composition	unit cell (measured)
La0.7Sr0.3MnO3 (film, pseudocubic, out-of-plane, 280 A film strained on (100) LaAlO3)	c = 3.947 Å
NaNbO3 (powder, S orthorhombic, Pbnm, 770 K)	a = 5.556 Å, b = 5.556 Å, c = 47.149 Å
LiB3O5	a = 8.447 Å
Ag2S (monoclinic)	a = 4.231 Å, b = 6.93 Å, c = 9.526 Å
Ca6Al2(SO4)3(OH)12(H2O)24 (P63/mmc, ettringite, approximate)	c = 21.44 Å
ZrCr2 (P63/mmc, C14 (MgZn2 type), 298 K)	a = 5.102 Å, c = 8.238 Å
NaCa2Nb3O10 (P42/ncm, β)	a = 5.473 Å, c = 29.014 Å
AlMo3 (cP8)	a = 4.96 Å
Ag7.6Na4.4Al12Si12O48 (Pm-3m, zeolite 4A, dehydrated)	a = 12.311 Å
K2PtCl4 (P4/mmm)	a = 7.017 Å, c = 4.133 Å
Eu (293 K)	a = 4.58 Å
LaZn5 (P6/mmm, Zn5Ca type)	a = 5.43 Å, c = 4.23 Å
KLaGeS4 (monoclinic, 115 K)	a = 6.653 Å, b = 6.679 Å, c = 8.643 Å
SO2F2 (P41212)	a = 5.176 Å, c = 11.685 Å
Sm6CdGe2S14 (rhombohedral)	c = 5.647 Å
NdRu4P12 (Im-3, filled skutterudite)	a = 8.036 Å